Values from experiment

| compound | work of adhesion [J/m²], lab-measured |
|---|---|
| SiC (liquid metal, with In, 1073 K) | 0.17 |
| C (graphite, liquid metal, with La, 1173 K) | 1.2 |
| C (graphite, liquid metal, with Sn, 1273 K) | 0.065 |
| SiC (ceramic, liquid metal with 46.0 at% Si, hot-pressed SiC, with Fe, 1873 K) | 2.3 |
| ZrB2 (liquid metal, argon, with Ni) | 2 |
| C (graphite, liquid metal, nonreactive, with Sn, 1323 K) | 0.065 |
| C (Fd-3m, diamond, liquid metal, with Cu, 1273 K) | 0.23 |
| TiC (ceramic, liquid Cu, after 180 min, literature surface tension, with Cu, 1373 K) | 0.72 |
| SiO2 (liquid metal, in high vacuum, with Sn, 1423 K) | 0.2 |
| ZrO2 (liquid metal, with Ni) | 0.9 |
| Be (liquid metal, in vacuum, with Al, 983 K) | 0.18 |
| BN (cubic, liquid metal, with Sn, 1373 K) | 0.12 |
| MgO ((100) face, solid metal particles, ultrahigh vacuum, with Ag) | 0.3 |
| TiC (ceramic, liquid metal, reactive wetting, after 120 min in argon, with Al0.827Cu0.173, 1173 K) | 1.5 |
| BN (cubic, liquid alloy, (Cu + 20 wt.% Sn) + 15 wt.% Ti, in vacuum, with Cu0.701Sn0.094Ti0.205, 1223 K) | 1.8 |
| MgO (film, (100) face, solid Cu film, assumes film roughness factor 1.14, with Cu, 298 K) | 1.9 |
| TiC (ceramic, liquid metal, reactive wetting, after 120 min in argon, with Al0.904Cu0.096, 1173 K) | 1.6 |